{"formula": "Pt (standard enthalpy of atomisation at 298.15 K, 298 K)", "source": "experimental", "cohesive energy [kJ/mol]": 565.3}
{"formula": "Cs (atomization energy)", "source": "experimental", "cohesive energy [kJ/mol]": 76.5}
{"formula": "Sc (P63/mmc, hcp, sublimation enthalpy at 298 K, 298 K)", "source": "experimental", "cohesive energy [kJ/mol]": 377.8}
{"formula": "CaO (enthalpy of atomisation at 298 K, 298.15 K)", "source": "experimental", "cohesive energy [kJ/mol]": 1062.5}
{"formula": "Cd (standard atomisation enthalpy)", "source": "experimental", "cohesive energy [kJ/mol]": 113}
{"formula": "Sn (standard atomisation enthalpy)", "source": "experimental", "cohesive energy [kJ/mol]": 301}
{"formula": "Mg (P63/mmc, hcp, heat of sublimation at 25 C, 298 K)", "source": "experimental", "cohesive energy [kJ/mol]": 146.4}
{"formula": "Te (enthalpy of atomisation at 298.15 K, 298 K)", "source": "experimental", "cohesive energy [kJ/mol]": 193}